[experimental] Ag0.945Tl0.055 (polycrystal, for Ag, 913 to 1073 K): activation energy of diffusion = 37.6 kcal/mol
[experimental] Nd2O3 (self-diffusion, 99.999% pure, for O): activation energy of diffusion = 31 kcal/mol